When GeO2 (P42/mnm, rutile, in the basal plane, 298 K) is measured, the linear thermal expansion coefficient is 6.1 10⁻⁶/K.
Researchers measured Al6Si2O13 (mullite, mean coefficient, along c) and found that its linear thermal expansion coefficient is 5.7 10⁻⁶/K.
Researchers measured Mg2Al4Si5O18 (cordierite, along c, 298 to 1073 K) and found that its linear thermal expansion coefficient is -1.8 10⁻⁶/K.
When Tl (273 to 373 K) is measured, the linear thermal expansion coefficient is 29 10⁻⁶/K.
When Mo (polycrystal, unannealed wire, mean coefficient up to this temperature, 1273 K) is measured, the linear thermal expansion coefficient is 5.5 10⁻⁶/K.
When Fe (800 K) is measured, the linear thermal expansion coefficient is 16.5 10⁻⁶/K.
When Al2O3 (R-3c, corundum, 273 to 373 K) is measured, the linear thermal expansion coefficient is 6.5 10⁻⁶/K.
When VOCl (FeOCl type, along a, 78 to 300 K) is measured, the linear thermal expansion coefficient is 8.1 10⁻⁶/K.